Experimental results

## SiO2 (amorphous, film, thermal oxide grown on Si)
Lab-measured results
static permittivity: 3.9

## K0.47Na0.53NbO3 ([001]C-poled, clamped (constant strain), along a)
Lab-measured results
static permittivity: 2162

## SiC (P63mc, 6H)
Lab-measured results
static permittivity: 10.2

## BeO
Lab-measured results
static permittivity: 7.35

## Sr2Nb2O7 (eps22, at 1 kHz, along b, 298 K)
Lab-measured results
static permittivity: 46

## Ta2O5 (film, at 100 kHz, crystalline, annealed at 650 C, on Pt-coated Si, 298 K)
Lab-measured results
static permittivity: 45.6

## Li2SO4(H2O) (thickness direction of transducer element)
Lab-measured results
static permittivity: 10

## Sb2O5 (film, anodic passive film on the metal)
Lab-measured results
static permittivity: 20

## Bi0.3Pb0.7Sc0.3Ti0.6Mn0.0333Nb0.0667O3 (ceramic, perovskite, approximate, frequency-independent region, 298 K)
Lab-measured results
static permittivity: 600

## PbCa0.25Mn0.25Ta0.5O3 (ceramic, pyrochlore type, anion-deficient, at 200 kHz, weak field, 77 K)
Lab-measured results
static permittivity: 24

## Bi2Te3 (free-carrier (Drude) part separated, in the basal plane, 298 K)
Lab-measured results
static permittivity: 360

## SrTiO3 (at 1 MHz)
Lab-measured results
static permittivity: 233

## Sm0.5Li0.3Na0.2TiO3 (ceramic, at microwave frequency)
Lab-measured results
static permittivity: 75

## Al2O3 (ceramic, 99.5% purity, at 10 MHz, 573 K)
Lab-measured results
static permittivity: 9.92

## SiO2 (quartz, at high radio frequency, along c)
Lab-measured results
static permittivity: 4.6

## Al2O3 (R-3c, ceramic, α, Lucalox dense alumina, 298 K)
Lab-measured results
static permittivity: 9.9

## Ca0.7Nd0.3Ti0.7Ga0.3O3 (ceramic, microwave frequency)
Lab-measured results
static permittivity: 49

## BaNd5Ti7Ta3O30 (ceramic, tungsten bronze, at 1 MHz, 298 K)
Lab-measured results
static permittivity: 70

## Pb(Ti0.48Zr0.52)O3 (ceramic, perovskite, tetragonal, clamped (constant strain), poled, along perpendicular to poling)
Lab-measured results
static permittivity: 612

## Zr0.8Sn0.2TiO4 (ceramic, at 4 GHz)
Lab-measured results
static permittivity: 38

## Ba3ZnNb2O9 (ceramic, microwave, small Ba3W2O9 addition)
Lab-measured results
static permittivity: 39

## GaAs (at 70.12 GHz, 298 K)
Lab-measured results
static permittivity: 12.95

## CdS (P63mc, wurtzite, directional average)
Lab-measured results
static permittivity: 8.5

## KH2PO4 (constant strain, along c)
Lab-measured results
static permittivity: 19.6